Laboratory data

| composition | elastic constant C12 [GPa], lab-measured |
|---|---|
| (ZrO2)0.9(Y2O3)0.1 (cubic) | 103 |